Experimental results

When InSb (along [111], 298 K) is measured, the transverse speed of sound is 1.87 km/s.

Researchers measured SnO2 (P42/mnm, polycrystal, rutile) and found that its transverse speed of sound is 4.09 km/s.

When CaMgSi2O6 (diopside) is measured, the transverse speed of sound is 4.44 km/s.

When KAl3Si3O10(OH)2 (muscovite) is measured, the transverse speed of sound is 3.36 km/s.